Experimental results

According to lab measurements, Fe (0.01% C) has a saturation magnetisation of 2.15 T. According to lab measurements, Fe79.2Ga9.9Al10.9 (slow cooled from 1000 C) has a saturation magnetisation of 1.43 T. In the laboratory, Ni0.488Fe0.512 (saturation induction, technical alloy) shows a saturation magnetisation of 1.52 T. According to lab measurements, YCo5 has a saturation magnetisation of 1.061 T. In the laboratory, (MnO)0.253(ZnO)0.221(Fe2O3)0.526 (ceramic, hot-pressed) shows a saturation magnetisation of 0.4 T. According to lab measurements, BaSc0.3Fe11.7O19 (film, magnetoplumbite, 2.5 um thick) has a saturation magnetisation of 0.335 T. According to lab measurements, Ni0.771Fe0.229 (78 mass% Ni) has a saturation magnetisation of 1.05 T. In the laboratory, Eu1.7Yb1.3Fe5O12 (Ia-3d, film, garnet, 298 K) shows a saturation magnetisation of 0.145 T. In the laboratory, FeCo (approximate saturation induction, annealed alloy) shows a saturation magnetisation of 2.4 T. In the laboratory, Ni70Fe27B3 (film, fcc, electroless-deposited) shows a saturation magnetisation of 1 T. In the laboratory, Co (0 K) shows a saturation magnetisation of 1.797 T. In the laboratory, Ni0.5Fe0.5 (nominal 50% Ni) shows a saturation magnetisation of 1.4 T. According to lab measurements, Fe (Im-3m, bcc, 0 K) has a saturation magnetisation of 2.194 T. According to lab measurements, Fe (along [100], 298 K) has a saturation magnetisation of 2.14 T. In the laboratory, Ni0.8Fe0.2 (film, extrapolated to infinite film thickness) shows a saturation magnetisation of 0.988 T. According to lab measurements, SrFe12O19 (M-type hexagonal ferrite, 298 K) has a saturation magnetisation of 0.478 T. In the laboratory, Fe3O4 (Fd-3m, spinel, 300 K) shows a saturation magnetisation of 0.599 T. In the laboratory, Tb2.5Er0.5Fe5O12 (Ia-3d, garnet) shows a saturation magnetisation of 0.0241 T. According to lab measurements, MgFe2O4 (spinel, 293 K) has a saturation magnetisation of 0.14 T. In the laboratory, Co (0 K) shows a saturation magnetisation of 1.818 T. According to lab measurements, Fe2O3 (R-3c, hematite (α), approximate, weak ferromagnetism) has a saturation magnetisation of 0.00314 T. In the laboratory, Gd0.04Co0.96 (amorphous, film, evaporated film, 298 K) shows a saturation magnetisation of 1.02 T. According to lab measurements, Fe (given as maximal induction) has a saturation magnetisation of 2.15 T. According to lab measurements, Fe2O3 (R-3c, hematite (alpha, corundum structure), weak ferromagnetic moment of canted antiferromagnet) has a saturation magnetisation of 0.00314 T.